{"formula": "H2 (P63/mmc, polycrystal, hcp, 75% ortho-H2, near zero pressure, elastic, 4.2 K)", "source": "measured", "Debye temperature [K]": 115}
{"formula": "CaF2 (low-temperature limit T to 0, from elastic data, elastic)", "source": "measured", "Debye temperature [K]": 514}
{"formula": "Na8Si46 (clathrate type-I, calorimetric)", "source": "measured", "Debye temperature [K]": 371}
{"formula": "TiO2", "source": "measured", "Debye temperature [K]": 760}
{"formula": "InP (F-43m, zincblende, calorimetric, 273 K)", "source": "measured", "Debye temperature [K]": 420}
{"formula": "Nb0.58Mo0.42 (Im-3m, bcc, calorimetric)", "source": "measured", "Debye temperature [K]": 340}
{"formula": "Au (polycrystal, calculated from measured polycrystalline elastic constants, elastic)", "source": "measured", "Debye temperature [K]": 161}
{"formula": "Bi2Sr2CaCu2O8 (calorimetric)", "source": "measured", "Debye temperature [K]": 240}
{"formula": "ZrZn2 (Fd-3m, polycrystal, cubic Laves phase, MgCu2 type, at 0 K, zero field, calorimetric)", "source": "measured", "Debye temperature [K]": 327}
{"formula": "CoSb3 (Im-3, skutterudite, 99% dense, elastic, 298 K)", "source": "measured", "Debye temperature [K]": 327}
{"formula": "N2 (low-temperature form, from low-temperature heat capacity, calorimetric)", "source": "measured", "Debye temperature [K]": 68}
{"formula": "SiO2 (α-quartz, elastic, 298 K)", "source": "measured", "Debye temperature [K]": 572}
{"formula": "Se (hexagonal, from measured room-temperature elastic constants, elastic)", "source": "measured", "Debye temperature [K]": 151.9}
{"formula": "Fe (fit of Debye model to heat capacity, calorimetric)", "source": "measured", "Debye temperature [K]": 453}
{"formula": "C (Fd-3m, diamond, fit where heat capacity is half the Dulong-Petit value, calorimetric)", "source": "measured", "Debye temperature [K]": 1860}
{"formula": "Ni (from elastic constants, T to 0 K, elastic)", "source": "measured", "Debye temperature [K]": 476}